Values from experiment

In the laboratory, Cs (Im-3m, bcc, solid at melting point, 301.5 K) shows a thermal conductivity of 0.359 W/(cm K). In the laboratory, Al2O3 (R-3c, corundum, ruby, about 0.05 wt% Cr2O3, 300 K) shows a thermal conductivity of 0.42 W/(cm K). In the laboratory, B12P2 (polycrystal, impure oligocrystalline sample, partly limited by extrinsic scattering, 298 K) shows a thermal conductivity of 0.38 W/(cm K). In the laboratory, ZnSO4(H2O)7 (doped with 1.0 wt% FeSO4.7H2O, first cooling run, 2.82 K) shows a thermal conductivity of 0.0728 W/(cm K). In the laboratory, Ge (p-type, about 1e14 cm-3 acceptors, 30 K) shows a thermal conductivity of 10.5 W/(cm K). In the laboratory, Cd (373 K) shows a thermal conductivity of 1 W/(cm K). According to lab measurements, GaN (film, epitaxial) has a thermal conductivity of 1.3 W/(cm K). In the laboratory, Cu (low-temperature maximum of pure metal, 10 K) shows a thermal conductivity of 196 W/(cm K).